Measured properties

## CaO (isotropic average from elastic moduli, 1200 K)
Experimental results
Poisson's ratio: 0.22

## Ag (298 K)
Experimental results
Poisson's ratio: 0.38

## In
Experimental results
Poisson's ratio: 0.46

## InP (F-43m, zincblende, transverse strain along [001]; derived from measured elastic constants, along [010], 300 K)
Experimental results
Poisson's ratio: 0.36